Values from experiment

compound, source, defect level above the valence band [eV]
"Si (interstitial Fe, donor, 0/+ transition, for Fe)", measured, 0.39
"GaP (acceptor, Fe3+/Fe2+ transition, photoionization onset, for Fe)", measured, 0.7
"GaAs (acceptor, one of five levels, for Cu)", measured, 0.24
"SiC (R3m, 15R, acceptor, for B)", measured, 0.7
"Ge (attributed to donor impurity + two vacancies complex, irradiated, for P-divacancy complex)", measured, 0.1
"GaAs (acceptor, for Cr, 300 K)", measured, 0.64
"GaAs (acceptor, substitutional on Ga site, for Ag)", measured, 0.24
"Ge (acceptor, for Zn)", measured, 0.0827
"ZnTe (acceptor, Cr2+ to Cr1+, optical (not thermal) ionization energy, for Cr)", measured, 1.46
"Si (donor, for Cu-related defect)", measured, 0.1
"GaN (acceptor, -/0, Ga site, for Mg)", measured, 0.223
"Ge (triple acceptor, first level, substitutional, for Cu)", measured, 0.04